compound	shear modulus (lab-measured) [GPa]
Si (derived from measured elastic constants, along [100])	79
W (298 K)	155.4
Fe (α bcc)	82
Cu (fcc, low-temperature limit)	49.28
Hg2Cl2 (tetragonal, Hill average of single-crystal constants, 298 K)	6.88
Al2O3 (R-3c, ceramic, corundum, 99.9% pure, 15-45 um grains)	162
ZnO (P63mc, zincite, 298 K)	46.8
LiYF4	32
Cu (99.90% pure)	46
Fe (α, 298 K)	80
MnO (300 K)	68.3
LiF (polycrystal, 298 K)	46
Au0.250Pd0.750 (polycrystal, annealed and quenched, 298 K)	46.4
B2O3 (amorphous, glass, 298 K)	6.55
Si (along [111])	58
Pt (fcc, 293 K)	66
Cu (polycrystal, 99.997% Cu, cold-drawn rod)	46.8
Mg (along 44.5 deg from c)	18.044
Zn (polycrystal, averaged literature data, extrapolated to 0 K with empirical linear temperature law, 0 K)	44.82
Ba	4.8
Ta (average of experimental values, 298 K)	68.34
MgAl2O4 (Fd-3m, spinel, 298 K)	108.3
Be3Al2Si6O18 (beryl, 298 K)	78.8
Al (Fm-3m, fcc)	26.18